{"formula": "Cu0.855Al0.145 (polycrystal, for Cu, 1073 to 1313 K)", "source": "experimental", "activation energy of diffusion [kcal/mol]": 51}